Measured properties

(ZrO2)0.97(Y2O3)0.03 (ceramic, tetragonal) by measurement -> Vickers hardness 1300 kgf/mm²
MnSe (Fm-3m, NaCl type, approximate value, 203 K) by measurement -> Vickers hardness 50 kgf/mm²
Co (polycrystal, 5 um grain size) by measurement -> Vickers hardness 232 kgf/mm²
Mo2C (P63/mmc, hexagonal close-packed L'3, 100 g load) by measurement -> Vickers hardness 1610 kgf/mm²
Rh (film, electroplated, approximate) by measurement -> Vickers hardness 600 kgf/mm²
Mg (polycrystal, extruded) by measurement -> Vickers hardness 57 kgf/mm²
Al4Cu9 (HV0.01 load) by measurement -> Vickers hardness 636 kgf/mm²
ZrN (HV 0.05 (50 gf load)) by measurement -> Vickers hardness 1600 kgf/mm²
Fe3C by measurement -> Vickers hardness 1000 kgf/mm²
TiC (ceramic, hot-pressed, approximate value) by measurement -> Vickers hardness 3200 kgf/mm²
Fe3Si (Fm-3m, D03, annealed 100 h at 750 K) by measurement -> Vickers hardness 537 kgf/mm²
Pd (Fm-3m, fcc, annealed, 298 K) by measurement -> Vickers hardness 42 kgf/mm²
H2O (polycrystal, ice, glacier ice core, 235 m depth, vertical section, within grains, 261 K) by measurement -> Vickers hardness 5.3 kgf/mm²
U (Cmcm, polycrystal, alpha, 298 K) by measurement -> Vickers hardness 250 kgf/mm²
CoCrFeNiMo0.2 (polycrystal, fcc, as-cast, arc-melted, dendritic segregation) by measurement -> Vickers hardness 279.1 kgf/mm²
Ta0.97W0.03 (polycrystal, HV1, wire annealed 1140 °C 35 min) by measurement -> Vickers hardness 170 kgf/mm²